Reported measurements

By experiment, one obtains for Na0.32WO3 a unit cell of a = 3.813 Å. By experiment, one obtains for Sr2Ta2O7 (298 K) a unit cell of a = 3.937 Å, b = 27.198 Å, c = 5.692 Å.